| formula | density [g/cm³], experimental |
|---|---|
| SrSO4 (Pnma, celestite) | 4 |
| CuSeO3(H2O)2 (P212121, chalcomenite) | 3.4 |
| FeAsO4(H2O)3.5 (kankite, calculated from X-ray cell) | 2.7 |
| Ca5(PO4)3(OH) (hydroxyapatite, theoretical full density) | 3.2 |
| V (Im-3m, bcc, 288 K) | 6 |
| WCl6 (288 to 298 K) | 3.5 |
| GaBr3(NH3) (powder, 298 K) | 3.1 |
| CaF2 (Fm-3m, fluorite, specific gravity of mineral) | 3.2 |
| PbS (solid at melting point, 1392 K) | 7.1 |
| B (298 K) | 2.3 |
| Ag1.55Cu0.45S (I, cubic, 573 K) | 6.6 |
| KBF4 (298 K) | 2.5 |
| Bi (listed as specific gravity) | 9.8 |
| Pb2Ga2S5 (orthorhombic, calculated from lattice parameters) | 5.8 |
| NaB15 (Imma, directly measured density) | 2.4 |
| NaNO3 (hexagonal) | 2.3 |